- NaNbO3 (natroniobite, natural mineral, specific gravity): density (measured) 4.4 g/cm³
- Na (293 K): density (measured) 0.969 g/cm³
- Cr (specific gravity of solid metal): density (measured) 7.2 g/cm³
- Na2ZrSi3O9(H2O)2 (catapleite): density (measured) 2.658 g/cm³
- Al (polycrystal, specific gravity, >99% purity, 298 K): density (measured) 2.7 g/cm³
- SiO2 (β-quartz (low-temperature, trigonal), 293 K): density (measured) 2.651 g/cm³
- Na6Si16Al2(BeOH)2O39(H2O)1.5 (leifite): density (measured) 2.58 g/cm³
- ThBe13: density (measured) 4.169 g/cm³
- B12P2 (rhombohedral): density (measured) 2.6 g/cm³
- HFeCa2Al2BSi4O16 (P-1, axinite): density (measured) 3.324 g/cm³
- CaMg(CO3)2 (dolomite, mineral, from specific gravity): density (measured) 2.85 g/cm³
- MnFe2O4: density (measured) 5 g/cm³
- Pb5(AsO4)3Cl (P63/m, mimetite, specific gravity of mineral): density (measured) 7 g/cm³
- Co2HfSn (Fm-3m, AlCu2Mn type, X-ray density): density (measured) 11.56 g/cm³
- Ba2SnTe5 (monoclinic, calculated from lattice parameters): density (measured) 5.845 g/cm³
- NaI (Fm-3m, NaCl type): density (measured) 3.665 g/cm³